In the laboratory, Fe2F5(H2O)2 (ferrimagnetic ordering, printed as T_N) shows a Curie temperature of 48.6 K.
In the laboratory, CrSe (CVD-grown flakes, approximate) shows a Curie temperature of 280 K.
According to lab measurements, Gd26Fe74 (amorphous, film) has a Curie temperature of 480 K.
According to lab measurements, ZrFe2 (Fd-3m, C15) has a Curie temperature of 630 K.
According to lab measurements, NdRu4As12 (Im-3, filled skutterudite) has a Curie temperature of 2.3 K.
According to lab measurements, CrO2 (rutile or MoO2 type) has a Curie temperature of 392 K.
In the laboratory, La0.85Sr0.15Mn0.975Ga0.025O3 (ceramic, rhombohedral, as-sintered, oxygen excess (O3+γ)) shows a Curie temperature of 202 K.
According to lab measurements, NdFe12B6 (R-3m, SrNi12B6 type, metastable compound) has a Curie temperature of 230 K.
In the laboratory, MgFe2O4 (ferrimagnetic, slowly cooled) shows a Curie temperature of 679 K.
According to lab measurements, EuS0.9895Cl0.0105 (Fm-3m, rock-salt) has a Curie temperature of 47 K.
According to lab measurements, Sm2Fe17N3 (R-3m, Th2Zn17 type) has a Curie temperature of 782 K.
In the laboratory, CrS1.178 (ferrimagnetic, quenched sample) shows a Curie temperature of 305 K.
In the laboratory, La0.67Sr0.33MnO3 (perovskite) shows a Curie temperature of 370 K.
In the laboratory, BaFe12O19 (hexagonal) shows a Curie temperature of 742 K.
In the laboratory, La0.8Na0.2Mn0.94Bi0.06O3 shows a Curie temperature of 310 K.
In the laboratory, SrRuO3 (perovskite) shows a Curie temperature of 160 K.